MnTiO3 (pyrophanite, 298.15 K) was studied experimentally, and its standard entropy equals 104.9 J/(mol K).
TiF4 (amorphous, 298 K) was studied experimentally, and its standard entropy equals 133.97 J/(mol K).
As measured, P (white, 298 K) is found to have a standard entropy of 41 J/(mol K).
WF4O (298 K) was studied experimentally, and its standard entropy equals 175 J/(mol K).